Experimental results

- Tl (hcp, self-diffusion, for Tl, along c): diffusion prefactor D0 (measured) 0.4 cm²/s
- Si (neutral vacancy component, intrinsic diffusion, for As): diffusion prefactor D0 (measured) 0.066 cm²/s
- Fe (from Curie temperature to 900 C, for Ag): diffusion prefactor D0 (measured) 150 cm²/s
- Fe (couple of 1.1 wt% C steel with Armco iron, for C, 1198 to 1523 K): diffusion prefactor D0 (measured) 0.486 cm²/s
- Ni (fcc, dilute limit, middle of three temperature ranges, for H): diffusion prefactor D0 (measured) 0.0067 cm²/s
- Nb (for C): diffusion prefactor D0 (measured) 0.0046 cm²/s
- Zn (dilute, for Hg, along c, 533 to 685 K): diffusion prefactor D0 (measured) 0.056 cm²/s
- Cu (for Cu, 1033 to 1333 K): diffusion prefactor D0 (measured) 0.78 cm²/s
- Fe (Im-3m, α, bcc, paramagnetic range, for V): diffusion prefactor D0 (measured) 2.04 cm²/s
- Mo (for W, 1973 to 2373 K): diffusion prefactor D0 (measured) 3.18 cm²/s
- Ni (for W): diffusion prefactor D0 (measured) 2 cm²/s
- Si (effective diffusivity of interstitial Au, dislocated crystals, for Au, 1232 to 1563 K): diffusion prefactor D0 (measured) 0.46 cm²/s
- Hf (α, for Hf, along c, 1493 to 1883 K): diffusion prefactor D0 (measured) 0.86 cm²/s
- CdTe (chemical interdiffusion coefficient, not tracer self-diffusion, for Cd, 873 to 1073 K): diffusion prefactor D0 (measured) 4 cm²/s
- Zr (α, for Mo, 873 to 1123 K): diffusion prefactor D0 (measured) 6.2e-08 cm²/s
- Cu (fcc, for Ni): diffusion prefactor D0 (measured) 2.7 cm²/s